- AgMn2O4 (Fd-3m): unit cell (experimental) a = 8.65 Å
- Ca2Al2SiO7(H2O)8 (R-3m, strätlingite, 3R polytype): unit cell (experimental) a = 5.753 Å, c = 37.82 Å